{"formula": "Pb3Cl4(OH)2 (P21/c, fiedlerite)", "source": "measured", "density [g/cm³]": 5.9}
{"formula": "Cs (Im-3m, bcc)", "source": "measured", "density [g/cm³]": 1.9}
{"formula": "SiO2 (trigonal, point group 32)", "source": "measured", "density [g/cm³]": 2.6}
{"formula": "Ni0.779Fe0.149Cu0.047Mo0.025 (4Mo-5Cu-77Ni-Fe wt%)", "source": "measured", "density [g/cm³]": 8.7}
{"formula": "KCl", "source": "measured", "density [g/cm³]": 2}
{"formula": "Mg3F3BO3 (nocerine)", "source": "measured", "density [g/cm³]": 3}
{"formula": "MgO (ceramic, periclase, 298 K)", "source": "measured", "density [g/cm³]": 3.6}
{"formula": "PbCl2 (orthorhombic)", "source": "measured", "density [g/cm³]": 5.8}
{"formula": "GaF3 (powder, after heating to 630 C in fluorine)", "source": "measured", "density [g/cm³]": 4.5}
{"formula": "YbB66 (cubic, theoretical density)", "source": "measured", "density [g/cm³]": 2.8}
{"formula": "PbO (P4/nmm, litharge)", "source": "measured", "density [g/cm³]": 9.3}
{"formula": "SiO2 (P41212, cristobalite)", "source": "measured", "density [g/cm³]": 2.3}
{"formula": "Au (293 K)", "source": "measured", "density [g/cm³]": 19}
{"formula": "Rh2Ge (Pnma, PbCl2 type)", "source": "measured", "density [g/cm³]": 11}
{"formula": "PbCl2 (298 K)", "source": "measured", "density [g/cm³]": 5.8}
{"formula": "Ti3InN (cubic, X-ray density)", "source": "measured", "density [g/cm³]": 6.2}